Measured properties

Measurements on Al2SiO5 (sillimanite, approximate) yield a density of 3.22 g/cm³.